Reported measurements

In the laboratory, Al4Si4O10(OH)8(H2O)4 (halloysite) shows a unit cell of a = 5.2 Å, b = 8.92 Å, c = 10.25 Å.

In the laboratory, Co2GeO4 (Fd-3m, spinel, normal spinel) shows a unit cell of a = 8.318 Å.

In the laboratory, CsNa0.5Sc1.5F6 (Fd-3m, RbNiCrF6 type) shows a unit cell of a = 10.743 Å.

According to lab measurements, LiNaZrSi6O15 (zektzerite, natural crystal with some Ti and Hf) has a unit cell of a = 14.306 Å, b = 17.33 Å, c = 10.14 Å.

In the laboratory, Ni(H2O)2B2P2O8(OH)2(H2O) (monoclinic) shows a unit cell of a = 7.739 Å, b = 14.573 Å, c = 8.206 Å.

In the laboratory, VOF (P42/mnm, rutile) shows a unit cell of a = 4.623 Å, c = 3.025 Å.

In the laboratory, SrBi2Ta2O9 (ceramic, sintered at 1200 C) shows a unit cell of a = 5.521 Å, b = 5.514 Å, c = 24.922 Å.

According to lab measurements, TiO2 (P42/mnm, rutile, 531 K) has a unit cell of a = 4.603 Å, c = 2.965 Å.

In the laboratory, NdMn7O12 (monoclinic perovskite-like) shows a unit cell of a = 7.504 Å, b = 7.366 Å, c = 7.504 Å.

According to lab measurements, HgGa2Te4 (tetragonal defect chalcopyrite type) has a unit cell of c = 12.037 Å.

In the laboratory, Li0.67TaS2 (powder, α (2s-derived), alkali content x approximately 2/3) shows a unit cell of a = 3.333 Å.

According to lab measurements, OsS2 (Pa-3, C2 (pyrite type)) has a unit cell of a = 5.63 Å.

According to lab measurements, CuU3O10 (monoclinic) has a unit cell of a = 7.575 Å, b = 6.473 Å, c = 16.679 Å.

In the laboratory, Al4Mn (hexagonal) shows a unit cell of a = 28.4 Å, c = 12.4 Å.

According to lab measurements, UBe12.88Ga0.12 (as cast) has a unit cell of a = 10.262 Å.

In the laboratory, Fe2CoO4 (Fd-3m, spinel structure) shows a unit cell of a = 8.35 Å.

According to lab measurements, Sr(Mg0.5Os0.5)O3 (tetragonal) has a unit cell of a = 7.86 Å, c = 7.92 Å.

According to lab measurements, Tl (Im-3m, β, bcc, above 230 C) has a unit cell of a = 3.879 Å.

In the laboratory, PtSb2 (pyrite type) shows a unit cell of a = 6.44 Å.

In the laboratory, GdB6 (polycrystal) shows a unit cell of a = 4.108 Å.

In the laboratory, PbNa2P2O7 (triclinic) shows a unit cell of a = 6.881 Å, b = 9.363 Å, c = 5.482 Å.

In the laboratory, Ni50Mn25Ga23Fe2 (Fm-3m, L21 austenite, as-prepared microwire, 298 K) shows a unit cell of a = 5.826 Å.

In the laboratory, BiFeO3 (film, monoclinic MA, pseudocubic cell, strained epitaxial film on (100) SrTiO3) shows a unit cell of a = 3.903 Å, b = 3.903 Å, c = 4.075 Å.

According to lab measurements, Cu2Cd (hexagonal) has a unit cell of a = 4.96 Å.

In the laboratory, Ca2MnO3.75F0.25 (I4/mmm, powder, K2NiF4 type, along a, 298 K) shows a unit cell of a = 3.712 Å.

In the laboratory, Ni2AlBO5 (ludwigite type) shows a unit cell of a = 12.013 Å, b = 9.111 Å, c = 2.942 Å.

In the laboratory, (BiS)1.11NbS2 (NbS2 (H) subcell of misfit layer compound) shows a unit cell of a = 5.75 Å, b = 3.331 Å, c = 23 Å.

According to lab measurements, Fe14BSm2H6 (tetragonal) has a unit cell of a = 8.933 Å, c = 12.288 Å.

In the laboratory, BaSnO3 (cubic) shows a unit cell of a = 4.117 Å.

In the laboratory, GaTe (hexagonal, layered) shows a unit cell of a = 4.02 Å, c = 16.71 Å.

According to lab measurements, Ti3AlC2 (MAX phase) has a unit cell of c = 18.62 Å.

According to lab measurements, HoInAu (P-62m, powder, Fe2P type) has a unit cell of a = 7.683 Å.